Values from experiment

According to lab measurements, CdSb (orthorhombic) has a unit cell of b = 8.32 Å.
According to lab measurements, MoN (simple hexagonal, 298 K) has a unit cell of a = 2.87 Å, c = 2.81 Å.
In the laboratory, EuKP4O12 (monoclinic, PrNH4P4O12 type) shows a unit cell of a = 7.76 Å, b = 12.03 Å, c = 10.96 Å.
According to lab measurements, TbNiSn (TiNiSi type) has a unit cell of a = 7.15 Å, b = 4.45 Å, c = 7.66 Å.
According to lab measurements, Ti6Sn5 (hexagonal) has a unit cell of a = 9.22 Å, c = 5.69 Å.
According to lab measurements, HgBa2CuO4 (polycrystal) has a unit cell of a = 3.87 Å, c = 9.49 Å.
In the laboratory, HgGa2Te4 (defect chalcopyrite or defect stannite, 298 K) shows a unit cell of a = 6 Å, c = 12 Å.
In the laboratory, CoSO4(H2O)7 (bieberite) shows a unit cell of a = 14.05 Å, b = 6.49 Å, c = 10.93 Å.